Experimental results

When CaAl2Si4O12(H2O)4 (laumontite) is measured, the unit cell is a = 14.72 Å, b = 13.08 Å.

Researchers measured Sn (I41/amd, powder, β, 308 K) and found that its unit cell is a = 5.833 Å, c = 3.183 Å.

When W2B (tetragonal) is measured, the unit cell is a = 5.56 Å.

Researchers measured Na5YTiSi6O18(H2O)6 (R32, pyatenkoite-(Y)) and found that its unit cell is a = 10.7 Å, c = 15.73 Å.

Researchers measured Ba8Ti2.2Ta4.64O24 (8H) and found that its unit cell is a = 5.804 Å, c = 18.912 Å.

When NaLuS2 (R-3m, α-NaFeO2 type) is measured, the unit cell is a = 3.885 Å, c = 19.87 Å.

Researchers measured Si (Ia-3, Si(III), cI16, metastable phase made under pressure) and found that its unit cell is a = 6.636 Å.

When Ce(OH)3 (hexagonal) is measured, the unit cell is a = 6.5 Å, c = 3.82 Å.

When PuC (Fm-3m, NaCl type, C-rich composition) is measured, the unit cell is a = 4.974 Å.

When Pt72Sb14Si14 (P4/mmm, powder, AsPd5Tl type) is measured, the unit cell is a = 3.951 Å, c = 7.027 Å.

When TlCuF3 (powder, tetragonal distorted perovskite, smaller tetragonal cell, 298 K) is measured, the unit cell is a = 4.3 Å, c = 3.93 Å.

When AgPbSbS3 (freieslebenite) is measured, the unit cell is a = 7.518 Å, b = 12.809 Å, c = 5.94 Å.

When GaN (film, hexagonal, 1800 nm film on sapphire, compressive in-plane strain) is measured, the unit cell is a = 3.186 Å, c = 5.187 Å.

When Br (Cl type (oC8), below -7.25 C as solid; printed limit 7.25 C) is measured, the unit cell is a = 6.68 Å, b = 4.49 Å, c = 8.74 Å.

Researchers measured Li2AlBO4 (P21/c setting) and found that its unit cell is a = 6.272 Å, b = 5.07 Å, c = 10.299 Å.

When NdBi (Fm-3m, NaCl type) is measured, the unit cell is a = 6.424 Å.

Researchers measured Cu2Hg2SF6 (cubic) and found that its unit cell is a = 10.735 Å.

When Ca (Im-3m, bcc, above 450 C, trace nitride present) is measured, the unit cell is a = 4.48 Å.

When Pd2Si (Fe2P type) is measured, the unit cell is a = 6.5 Å.

Researchers measured PdH0.6 (β, approximate H content, β-phase boundary, 298 K) and found that its unit cell is a = 4.026 Å.

Researchers measured Tl0.5Pb0.5Sr2Ca2Cu3O9 (P4/mmm, tetragonal, sample with Tc 122 K) and found that its unit cell is a = 3.821 Å, c = 15.294 Å.

When Mg2Al4O6SiO4 (sapphirine, monoclinic) is measured, the unit cell is a = 9.96 Å, c = 9.85 Å.

When FeZn13 (ζ, monoclinic) is measured, the unit cell is b = 7.61 Å, c = 5.1 Å.

When K2PtCl6 (Fm-3m, K2PtCl6 type) is measured, the unit cell is a = 9.755 Å.

When MgLiP (C1) is measured, the unit cell is a = 6.023 Å.

Researchers measured F (α, mC8) and found that its unit cell is a = 5.5 Å, b = 3.28 Å, c = 7.28 Å.

When CaHAsO4 (weilite) is measured, the unit cell is a = 7.059 Å, b = 6.891 Å, c = 7.201 Å.

Researchers measured Ca(BH4)2 (powder, Fddd, 298 K) and found that its unit cell is a = 8.791 Å, b = 13.137 Å, c = 7.5 Å.

When SiC (27R) is measured, the unit cell is a = 3.079 Å, c = 67.996 Å.

When U (orthorhombic, A20, Amam setting) is measured, the unit cell is a = 4.955 Å, b = 5.877 Å, c = 2.858 Å.

Researchers measured SnPO3F and found that its unit cell is a = 4.621 Å, b = 12.644 Å, c = 6.194 Å.

When Zn(NH3)2(NH2)Br is measured, the unit cell is a = 7.606 Å, b = 5.977 Å, c = 12.572 Å.